Measured properties

Measurements on SrCl2(H2O)2 (298.15 K) yield a formation enthalpy of -1437 kJ/mol.

By experiment, one obtains for MgF2 (298 K) a formation enthalpy of -1093.7 kJ/mol.

Measurements on NaI (298 K) yield a formation enthalpy of -289.6 kJ/mol.

Measurements on ReSi2 (298 K) yield a formation enthalpy of -104 kJ/mol.

Measurements on CsClO4 (rhomb, 298 K) yield a formation enthalpy of -437.2 kJ/mol.

Measurements on SrCl2 yield a formation enthalpy of -829.4 kJ/mol.

By experiment, one obtains for FeB (orthorhombic, 298.15 K) a formation enthalpy of -71.1 kJ/mol.

By experiment, one obtains for ScI3 (R-3, FeCl3 type, 298 K) a formation enthalpy of -552 kJ/mol.

By experiment, one obtains for ReO3 (298 K) a formation enthalpy of -610.86 kJ/mol.

By experiment, one obtains for CrCl3 (298 K) a formation enthalpy of -563.2 kJ/mol.

Measurements on CaH2 yield a formation enthalpy of -184 kJ/mol.

Measurements on Pr2(SeO3)3(H2SeO3) (298 K) yield a formation enthalpy of -3366.2 kJ/mol.

By experiment, one obtains for Ni3S4 (cubic, 298 K) a formation enthalpy of -301.2 kJ/mol.

Measurements on AgNO3 (orthorhombic, 298 K) yield a formation enthalpy of -124.5 kJ/mol.

By experiment, one obtains for CuO (298 K) a formation enthalpy of -161.1 kJ/mol.

By experiment, one obtains for Nd(BrO3)3(H2O)9 (298.15 K) a formation enthalpy of -3584 kJ/mol.